Experimental results

[experimental] Ge (Fd-3m, diamond, table headed low temperature): unit cell = a = 5.658 Å
[experimental] Ba8Ag5Si41 (Pm-3n, type-I clathrate, 298 K): unit cell = a = 10.461 Å
[experimental] NpCu2Si2 (I4/mmm, ThCr2Si2 type): unit cell = a = 3.922 Å
[experimental] Pb0.5Sr2.5YCu2O6.6 (P4/mmm, powder, oxygen content from refined site occupancy): unit cell = a = 3.825 Å, c = 11.891 Å
[experimental] GaP (298 K): unit cell = a = 5.47 Å
[experimental] NbSe2 (P-3m1, CdI2 type, listed with 1050 C): unit cell = a = 3.53 Å, c = 6.29 Å
[experimental] Ca3SiO5 (triclinic T I, pseudo-orthohexagonal axes, 293 K): unit cell = a = 24.398 Å, b = 14.212 Å, c = 25.103 Å
[experimental] Pb3O4 (P42/mbc, minium, 298 K): unit cell = a = 8.815 Å, c = 6.565 Å